- Zn0.96Ni0.01Co0.03O (P63mc, powder, wurtzite, calcined at 1100 C): unit cell (measured) c = 5.198 Å
- NbC0.828 (powder, cubic): unit cell (measured) a = 4.456 Å
- MgO (Fm-3m, periclase, fully sintered): unit cell (measured) a = 4.2 Å
- Li2ZrF6 (P-31m, hexagonal): unit cell (measured) a = 4.973 Å, c = 4.658 Å
- HfI3 (β-TiCl3 type): unit cell (measured) a = 7.27 Å, c = 6.58 Å
- N2H4 (solid, monoclinic): unit cell (measured) a = 3.56 Å, b = 5.78 Å, c = 4.53 Å
- Sr0.98AlEu0.02Si4N7 (α, orthorhombic): unit cell (measured) c = 4.95 Å
- Sn (β (white), tetragonal): unit cell (measured) a = 5.83 Å, c = 3.18 Å
- Cu2In2SiS6 (monoclinic): unit cell (measured) a = 11.873 Å, b = 6.788 Å, c = 11.972 Å
- Ca2CuO2Cl2 (I4/mmm, K2NiF4 type): unit cell (measured) a = 3.866 Å, c = 14.975 Å
- NiFe0.5Cr1.5O4 (Fd-3m, powder, spinel): unit cell (measured) a = 8.305 Å
- Pr2O3 (Ia-3, cubic C-type (bixbyite)): unit cell (measured) a = 11.147 Å
- GdFeO3 (GdFeO3-type orthorhombic perovskite, 298 K): unit cell (measured) a = 5.351 Å, b = 5.612 Å, c = 7.671 Å
- Zn2TiO4 (Fd-3m, spinel): unit cell (measured) a = 8.41 Å
- Nb0.625Pt0.375 (P42/mnm, D8_b): unit cell (measured) a = 9.91 Å, c = 5.12 Å
- AlFe24(OH)12O6(PO4)17(H2O)75 (P63/m, cacoxenite): unit cell (measured) a = 27.669 Å, c = 10.655 Å
- Cs2(AuCl2)(AuBr4) (I4/mmm, powder, tetragonal distorted perovskite): unit cell (measured) a = 7.741 Å, c = 10.936 Å
- Li5GeAs3 (Fm-3m, fluorite type): unit cell (measured) a = 6.09 Å
- InN: unit cell (measured) a = 3.542 Å, c = 5.72 Å
- Fe2Si (P-3m1, hexagonal): unit cell (measured) a = 4.05 Å, c = 5.09 Å
- Mg3Si4O10(OH)2 (talc, monoclinic): unit cell (measured) a = 5.27 Å, b = 9.12 Å, c = 18.85 Å
- Cu2CdSiS4 (orthorhombic): unit cell (measured) b = 6.485 Å
- CdS (F-43m, zincblende, 300 K): unit cell (measured) a = 5.811 Å
- Al11La3 (low-temperature orthorhombic): unit cell (measured) a = 4.431 Å, b = 13.142 Å, c = 10.132 Å
- Nd2O3 (P321, trigonal, La2O3 type): unit cell (measured) a = 3.84 Å, c = 6.01 Å
- Th2Se3 (Sb2S3 type): unit cell (measured) a = 11.34 Å, b = 11.57 Å, c = 4.27 Å
- KMn8O16 (cryptomelane (monoclinic)): unit cell (measured) a = 9.956 Å, b = 2.87 Å, c = 9.706 Å
- Sm (rhombohedral): unit cell (measured) a = 3.611 Å, c = 26.22 Å
- Ca10(SiO4)3(SO4)3Cl2 (chlorellestadite, hexagonal): unit cell (measured) a = 9.669 Å
- NbO2F: unit cell (measured) a = 3.9 Å
- Au (Fm-3m, fcc, 298 K): unit cell (measured) a = 4.079 Å
- ZnO (undoped): unit cell (measured) c = 5.207 Å